Bi2Sr2CaCu2O8 (tetragonal Bi-2212, optimum oxygen content) | experimental | superconducting temperature 92 K
Ti0.91Rh0.09 (polycrystal) | experimental | superconducting temperature 4.35 K
YBa2Cu3O6.565 (orthorhombic, midpoint of diamagnetic transition) | experimental | superconducting temperature 50 K
Hf28Nb8Ta8Ti28Zr28 (Im-3m) | experimental | superconducting temperature 4.5 K
MgB2 (polycrystal, mechanically alloyed in-situ tape, no SiC, 9.34 at.% O, 20 nm grains) | experimental | superconducting temperature 32.5 K
Nb0.75Zr0.25 (Im-3m, A2) | experimental | superconducting temperature 11 K
Nb0.9505Ga0.0495 (polycrystal, Nb-base solid solution, drawn wire, 3.76 wt.% Ga) | experimental | superconducting temperature 8.6 K
La1.85Sr0.15CuO4 | experimental | superconducting temperature 38.5 K
La1.83Sr0.17CuO4 (ceramic, unirradiated) | experimental | superconducting temperature 37 K
AuZr3 (Pm-3n, A15 (Cr3Si type)) | experimental | superconducting temperature 0.92 K
Nb2SnTa (Pm-3n, A15) | experimental | superconducting temperature 16.4 K
RhBi2 | experimental | superconducting temperature 2.75 K
BaBi3 (half of normal resistance lost) | experimental | superconducting temperature 6 K
In0.954Pb0.046 (mean free path 67.6 nm) | experimental | superconducting temperature 3.702 K
Ag1.6Mo6.4S8 (Chevrel (PbMo6S8 type)) | experimental | superconducting temperature 9.1 K
Tl2Ba2CuO6 (oxygen content 6-delta, delta not stated; Tc varies with oxygen content) | experimental | superconducting temperature 82 K